formula & method & grain-boundary energy [J/m²] \\
\hline
Pb (low-angle boundary, misorientation 6.27 deg) & experiment & 0.115 \\